NaCl (square of refractive index, labelled sodium D line) | experimental | electronic permittivity 2.25